Measured properties

| composition | effective paramagnetic moment [μB], lab-measured |
|---|---|
| EuAl4 (for Eu) | 7.8 |
| MnSO4(H2O)5 (for Mn) | 5.9 |
| DyRu2Si2 (for Dy) | 11 |
| Ni0.1Mg0.9Al2O4 (Fd-3m, powder, spinel, quenched from 1273 K, for Ni) | 3.2 |
| CoS (for Co) | 1.7 |
| Fe2P (for Fe) | 3.2 |
| Fe(H2O)6(NH4)2(SO4)2 (for Fe) | 5.3 |
| CeP (Fm-3m, NaCl type, for Ce) | 2.7 |
| RbFeF4 (room-temperature effective moment, not from Curie-Weiss fit, for Fe, 298 K) | 4 |
| Sc2MnRh5B2 (for Mn) | 4.2 |
| CsReF6 (for Re, 80 K) | 0.63 |
| DyNi2B2C (for Dy) | 10 |
| LaAlO3 (dilute Mn(III) on Al site, extrapolated to infinite dilution, for Mn) | 4.8 |
| PrBa2Cu3O7 (high-temperature susceptibility, approximate, for Pr) | 2.8 |
| FeSO4 (for Fe) | 5.3 |
| Fe6W6C (Fd-3m, polycrystal, Ni6Mo6C type, for Fe) | 1.5 |
| OsF6 (for Os, 297 K) | 1.5 |
| ZnFeF5(H2O)7 (Fe3+, fit 2.5-50 K, for Fe) | 5.9 |
| U0.5Ho0.5Ga2 (P6/mmm, AlB2 type, average over U and Ho atoms) | 7.9 |
| NaReF6 (for Re, 300 K) | 1.6 |
| U0.1Th0.9S (Fm-3m, rocksalt, for U) | 3.6 |
| VCl2(H2O)2 (for V, 82 K) | 2.1 |
| Dy3Ni7B2 (P63/mmc, for Ni) | 1.3 |
| TmBa2Cu3O7 (oxygen deficiency delta unspecified; Curie-Weiss fit, for Tm) | 8 |